formula, source, standard entropy [cal/(mol K)]
Rb2Si2O5 (298 K), experimental, 51
CuCN (298 K), experimental, 20.1